Measured properties

formula	refractive index (measured)
CaCO3 (Pnma, at 480 nm, aragonite, greatest principal value, 291 K)	1.6957
SnO2 (P42/mnm, at 578 nm, cassiterite, along c, 289 K)	2.098
CaMgSi2O6 (at 589 nm, diopside, least principal value)	1.664
Hg2ClO (C2/c, at 589 nm, terlinguaite, least principal value)	2.35
TiO2 (at 589 nm, rutile, in the basal plane)	2.62
Ca2Mn(AsO4)2(H2O)2 (at 589 nm, brandtite, middle principal value)	1.711
YAlO3 (Pnma, greatest principal value, 300 K)	1.952
LiNbO3 (at 435.8 nm, 5 mol% MgO-doped, Li/Nb = 0.97, along c)	2.2802